Laboratory data

Experiment gives Pb0.65Bi0.35 an electron–phonon coupling constant of 2.1. Experiment gives Re (from Tc and Debye temperature with mu* = 0.13, McMillan) an electron–phonon coupling constant of 0.46. Experiment gives Ta0.08Nb0.08Hf0.28Zr0.28Ti0.28 (McMillan) an electron–phonon coupling constant of 0.73. Experiments find that Mo0.95Re0.05 (bcc, from measured Tc with mu* = 0.13, McMillan) has an electron–phonon coupling constant of 0.45. Experiment gives Pb0.7Bi0.3 (tunnelling) an electron–phonon coupling constant of 2.01. Experiment gives Cd2Re2O7 (α-pyrochlore) an electron–phonon coupling constant of 0.36. Experiments find that TaS2 (1T, commensurate CDW phase, (001) surface, from Debye-Waller slope) has an electron–phonon coupling constant of 0.61. Experiment gives V3Sn (Pm-3n, A15, McMillan) an electron–phonon coupling constant of 0.52.